{"formula": "MgSO4(H2O)4 (leonhardtite)", "source": "experimental", "density [g/cm³]": 2.0071}
{"formula": "Gd2S3", "source": "experimental", "density [g/cm³]": 6.1}